When CsReO4 (pseudo-scheelite (orthorhombic)) is measured, the unit cell is a = 5.737 Å, b = 5.968 Å, c = 14.241 Å.

When Mg3BN3 (hexagonal, Mg3BN3(I), low-pressure phase) is measured, the unit cell is c = 16.035 Å.

Researchers measured TmPrS3 (CeTmS3 type, monoclinic, angle is gamma) and found that its unit cell is a = 11.06 Å, b = 21.33 Å, c = 3.96 Å.

When Al18Cr2Mg3 (Fd-3m, E phase, cubic) is measured, the unit cell is a = 14.55 Å.

When FeCo2O4 (Fd-3m, spinel) is measured, the unit cell is a = 8.2 Å.

When La3.6Ba2.4Cu1.8O9.6 (P4/mbm, powder) is measured, the unit cell is a = 6.862 Å, c = 5.871 Å.

When V2B3 (orthorhombic, Cmcm) is measured, the unit cell is a = 3.061 Å, b = 18.4 Å, c = 2.984 Å.

Researchers measured Zn5(CO3)2(OH)6 (hydrozincite) and found that its unit cell is a = 13.62 Å, b = 6.3 Å, c = 5.42 Å.